Task: give the experimental result for Fe (α, torsion modulus, rod axis along given direction, along [111]).
Answer: shear modulus 60 GPa

Q: What shear modulus has been measured for Pb (polycrystal, fcc)?
A: 8.6 GPa.